Reported measurements

[experimental] TiO2 (I41/amd, powder, anatase, white pigment, average index): refractive index = 2.55
[experimental] Pr(NO3)3(H2O)6 (at 589 nm, greatest principal value): refractive index = 1.558
[experimental] CaMgAsO4F (Cc, at 589 nm, tilasite, middle principal value): refractive index = 1.66
[experimental] Be3Al2Si6O18 (P6/mcc, beryl, approximate average for gem material): refractive index = 1.58
[experimental] NaAlSi2O6 (at 589 nm, jadeite, least principal value): refractive index = 1.651
[experimental] YVO4 (at 1300 nm, in the basal plane): refractive index = 1.95
[experimental] AlO(OH) (at 589 nm, diaspore, average for natural mineral, middle principal value): refractive index = 1.715
[experimental] KAlSi3O8 (at 589 nm, orthoclase, middle principal value): refractive index = 1.522
[experimental] MnWO4 (at 589 nm, huebnerite, greatest principal value): refractive index = 2.283
[experimental] GeSe (at 589 nm): refractive index = 4.25
[experimental] CaB6O8(OH)4(H2O)3 (P21/c, at 589 nm, gowerite, middle principal value): refractive index = 1.502
[experimental] TiO2 (Pbca, at 708 nm, brookite, middle principal value, 298 K): refractive index = 2.5317
[experimental] ZnS (powder, pigment, single average value): refractive index = 2.37
[experimental] CaTe3O8 (C2/c, at 589 nm, carlfriesite, least principal value): refractive index = 1.982
[experimental] NaBePO4 (at 589 nm, least principal value): refractive index = 1.552
[experimental] Ca8Al4(Al4Si5)O12(OH)36(H2O)10 (P21/m, at 589 nm, vertumnite, greatest principal value): refractive index = 1.541
[experimental] Li2Si2O5 (Cc, at 589 nm, middle principal value): refractive index = 1.55
[experimental] Na3PO4(H2O) (at 589 nm, greatest principal value): refractive index = 1.525
[experimental] CaB2O(OH)6(H2O)2 (P-1, at 589 nm, pentahydroborite, greatest principal value): refractive index = 1.544
[experimental] W (at 1000 nm): refractive index = 3
[experimental] GaP (at 540 nm, cubic, -43m): refractive index = 3.4595
[experimental] LiNbO3 (at 600 nm, grown from stoichiometric melt, Li/Nb = 1.000, in the basal plane, 293 K): refractive index = 2.2967
[experimental] ZnS (at 490 nm, hexagonal, along c): refractive index = 2.433
[experimental] LiNbO3 (at 300000 nm, in the basal plane): refractive index = 7.19
[experimental] RbGaOCO3(H2O) (at 589 nm, least principal value): refractive index = 1.569
[experimental] LiNbO3 (at 1e+06 nm, along c): refractive index = 5.06
[experimental] BaBe2Si2O7 (Pna21, at 589 nm, barylite, natural, Franklin, greatest principal value): refractive index = 1.708
[experimental] KNO3 (at 589 nm, orthorhombic, greatest principal value): refractive index = 1.5046
[experimental] CaAl2Si2O8 (at 589 nm, anorthite, natural sample, 98.0 mol% anorthite, least principal value): refractive index = 1.5754
[experimental] Re (at 2000 nm, bulk): refractive index = 6
[experimental] NaMnPO4 (Pnma, at 589 nm, natrophilite, least principal value): refractive index = 1.671
[experimental] RbI (at 10000 nm, cubic): refractive index = 1.608